As measured, Al2O3 (R-3c, α, high-temperature regime, intrinsic, crushed particles, for O) is found to have a diffusion prefactor D0 of 1900 cm²/s.
As measured, Cu (chemical diffusion, dilute solute, for H, 703 to 923 K) is found to have a diffusion prefactor D0 of 0.011 cm²/s.
Pb (for Au, 334 to 563 K) was studied experimentally, and its diffusion prefactor D0 equals 0.0052 cm²/s.
As measured, Al0.506Zn0.494 (for Zn, 598 to 713 K) is found to have a diffusion prefactor D0 of 0.048 cm²/s.
As measured, Cu0.785Ni0.215 (for Ni, 1203 to 1386 K) is found to have a diffusion prefactor D0 of 0.063 cm²/s.
Ti (polycrystal, β, 98.94% pure, for Mo, 1373 to 1833 K) was studied experimentally, and its diffusion prefactor D0 equals 0.24 cm²/s.
BeO (in argon, for Be, 1773 to 2033 K) was studied experimentally, and its diffusion prefactor D0 equals 0.0013 cm²/s.
As measured, Fe0.6Ni0.4 (γ, 0-0.1 wt% C, for C, 1123 to 1373 K) is found to have a diffusion prefactor D0 of 0.2 cm²/s.
As measured, KCl (saturation diffusion coefficient, for Pb, 548 to 738 K) is found to have a diffusion prefactor D0 of 0.0182 cm²/s.
As measured, Ge (for Zn) is found to have a diffusion prefactor D0 of 0.65 cm²/s.
Fe (fcc, for Ni) was studied experimentally, and its diffusion prefactor D0 equals 0.5 cm²/s.
Nd2O3 (polycrystal, oxygen pressure 0.04 to 0.4 atm, for O, 973 to 1273 K) was studied experimentally, and its diffusion prefactor D0 equals 0.00013 cm²/s.
As measured, V0.02Zr0.98 (polycrystal, for V, 1166 to 1480 K) is found to have a diffusion prefactor D0 of 7e-06 cm²/s.
As measured, NiO (bulk (lattice) diffusion, for Co) is found to have a diffusion prefactor D0 of 0.035 cm²/s.
Fe (Im-3m, α, paramagnetic, for Co, 1081 to 1157 K) was studied experimentally, and its diffusion prefactor D0 equals 6.38 cm²/s.
As measured, Fe (0.02 wt% C, for C, 238 to 473 K) is found to have a diffusion prefactor D0 of 0.02 cm²/s.